Mo (80 K) by measurement -> thermal conductivity 210 W/(m K)
Ni (99.9% pure, 673 K) by measurement -> thermal conductivity 58 W/(m K)